{"formula": "CeB6 (thermionic cathode material)", "source": "experimental", "work function [eV]": 2.73}
{"formula": "CaB6 (Richardson constant 2.6)", "source": "experimental", "work function [eV]": 2.86}
{"formula": "Cu ((100) face, fcc)", "source": "experimental", "work function [eV]": 4.59}
{"formula": "Al (measured in UHV)", "source": "experimental", "work function [eV]": 4.17}
{"formula": "Ir (Fm-3m, fcc)", "source": "experimental", "work function [eV]": 5.6}
{"formula": "AlN", "source": "experimental", "work function [eV]": 4.7}
{"formula": "Rb (Im-3m, A2 (bcc))", "source": "experimental", "work function [eV]": 2.13}
{"formula": "Na (Im-3m, film, (110) face, bcc, deposited on W(110), face not verified)", "source": "experimental", "work function [eV]": 2.45}